Laboratory data

AlSb (298.16 K) by measurement -> standard entropy 64.2 J/(mol K)